formula	hyperfine field (measured) [T]
Fe3O4 (powder, spinel, octahedral B site, average of field distribution, fine co-precipitated powder, for Fe, 298 K)	43